Values from experiment

Cu0.9513Zn0.0487 (α) by measurement -> stacking-fault energy 0.043 J/m²